| Material | Band gap (eV) |
|---|---|
| Ga4SnS7 | 3.1 |
| IrSn2 | 0 |